K2Sn2S5 (monoclinic) | measured | unit cell b = 7.806 Å
PuS (Fm-3m, NaCl type) | measured | unit cell a = 5.54 Å
Bi4Ti3O12 | measured | unit cell a = 5.448 Å, b = 5.411 Å, c = 32.83 Å
Gd0.5Er0.5Cr0.7Mn0.3O3 (ceramic, orthorhombic perovskite, 298 K) | measured | unit cell a = 5.583 Å, b = 7.538 Å, c = 5.277 Å
SnP (Fm-3m, NaCl type) | measured | unit cell a = 5.536 Å
Mn1.46Ga0.54O3 (cubic, α-Mn2O3 type, 298 K) | measured | unit cell a = 9.369 Å
Er3Ni19B10 (298 K) | measured | unit cell a = 13.101 Å, b = 8.674 Å, c = 5.761 Å
CuLa3GeS7 (hexagonal) | measured | unit cell c = 5.862 Å
Be4Si2O7(OH)2 (bertrandite) | measured | unit cell a = 8.7 Å, b = 15.26 Å, c = 4.56 Å
CuFeAlO4 (Fd-3m, polycrystal, spinel, 298 K) | measured | unit cell a = 8.23 Å
FeSb (P63/mmc, NiAs type, 298 K) | measured | unit cell a = 4.072 Å, c = 5.14 Å
PdSb (P63/mmc, NiAs type, composition may deviate from nominal) | measured | unit cell a = 4.07 Å, c = 5.58 Å